In the laboratory, Sc (approximate) shows a resistivity of 63 μΩ cm.